Values from experiment

formula, source, cohesive energy [kJ/mol]
Pt (standard atomisation enthalpy), experimental, 565
"Be (atomisation enthalpy at 298.15 K, 298.15 K)", experimental, 325
Co (heat of atomization), experimental, 427
"Nb (standard enthalpy of atomization at 298 K, 298 K)", experimental, 721
Si (standard enthalpy of atomization), experimental, 450
V (standard enthalpy of atomization), experimental, 515
"Th (enthalpy of atomisation at 298 K, 298 K)", experimental, 572
"K (standard enthalpy of atomization at 25 C, most stable form, 298 K)", experimental, 90
In (sublimation enthalpy to atoms), experimental, 243
K (heat of atomization), experimental, 89
"S (standard sublimation enthalpy, 298 K)", experimental, 277
"Sb (atomisation enthalpy at 298.15 K, 298.15 K)", experimental, 262
"Ne (solid, sublimation enthalpy)", experimental, 1.9
"Tb (P63/mmc, hcp, sublimation enthalpy at 298 K, 298 K)", experimental, 389
"Sc (standard atomisation enthalpy at 298 K, 298 K)", experimental, 378
"Ar (solid, sublimation enthalpy at or near melting point)", experimental, 7.5
"Cs (enthalpy of atomisation at 298 K, 298 K)", experimental, 77
"MgO (atomization energy of the solid, per formula unit)", experimental, 1040
Hf (enthalpy of atomisation), experimental, 619
Ru (heat of sublimation), experimental, 647
"Tl (standard enthalpy of atomisation from the element's standard state, not 0 K energy)", experimental, 181
"Au (standard atomisation enthalpy at 298 K, 298 K)", experimental, 368
"Na (Im-3m, bcc, sublimation enthalpy at 298 K, 298 K)", experimental, 108
"Rb (energy of vaporisation to atoms, 298 K)", experimental, 86